compound, source, Néel temperature [K]
"DyCrO3 (Pnma, Dy sublattice)", measured, 2.1
"GdH3 (hexagonal, susceptibility maximum, assumed antiferromagnetic ordering)", measured, 3.7
FeUO4, measured, 55
GdB6, measured, 16
"Ca0.99V2O4 (calcium ferrite type, slightly Ca-deficient floating-zone crystal)", measured, 66
"LiErF4 (I41/a, scheelite)", measured, 0.38
ZnFe2O4 (normal spinel), measured, 9
BiFeO3, measured, 670
"Dy2O2Bi (I4/mmm, polycrystal, ThCr2Si2 type, upper of two transitions, TN2, weak anomaly)", measured, 40
UO2, measured, 30
Sr9La5Cu24O41, measured, 12
CoF3 (rhombohedral), measured, 460
"HoFeO3 (powder, orthorhombic distorted perovskite, ordering of Ho moments; Fe orders far higher)", measured, 6.5
Fe2SiO4, measured, 65
PrCo2Ge2 (I4/mmm), measured, 28
Cr0.75V0.25B2, measured, 10
"CuV2O5 (Cm, ε, monoclinic, approximate)", measured, 125
Tb (paramagnetic to helical), measured, 230
"CeRh0.35Pd0.65Sn (P-62m, polycrystal, ZrNiAl type)", measured, 1.5
Tb (α), measured, 230
Au2MnAl, measured, 65
CoAl2O4, measured, 6.5
"GdSi1.65 (hexagonal, bulk)", measured, 33
"Fe2O3 (R-3c, hematite (α), weakly ferromagnetic above Morin temperature)", measured, 955
"NiF2 (P42/mnm, rutile)", measured, 73
CaCrO3 (perovskite), measured, 90
Ba2FeSbO6 (hexagonal perovskite), measured, 12
Cr0.988Al0.012, measured, 202
"GdVO4 (I41/amd, zircon)", measured, 2.5
MnO, measured, 116
MnTiO3, measured, 64
Fe0.55Al0.45 (approximate), measured, 11